formula & method & unit cell \\
\hline
SmH2 (Fm-3m, β (fluorite), 300 K) & experiment & a = 5.377 Å \\
Ba4Sm6Si6O24(OH)2 (apatite, hydrothermally synthesized) & experiment & a = 9.73 Å, c = 7.1 Å \\
C3N4 (cubic, recovered at ambient conditions) & experiment & a = 3.878 Å \\
SnCl(GaCl4) (powder) & experiment & a = 9.512 Å, b = 16.278 Å, c = 5.796 Å \\